[experimental] Ni80Cr20 (fcc): melting point = 1400 °C
[experimental] S (β-monoclinic, metastable, to S8 liquid): melting point = 119.3 °C
[experimental] Pu2S3: melting point = 1727 °C
[experimental] Pu: melting point = 640 °C
[experimental] SO3 (Pna21, γ (ice-like)): melting point = 16.8 °C
[experimental] WSe2: melting point = 2150 °C
[experimental] SiO2 (orthorhombic): melting point = 1703 °C
[experimental] Pt: melting point = 1772 °C
[experimental] PuF6 (orthorhombic): melting point = 52 °C
[experimental] SrB6 (cubic): melting point = 2230 °C
[experimental] Pt0.947W0.053 (solidus): melting point = 1830 °C
[experimental] HfN (cubic): melting point = 3307 °C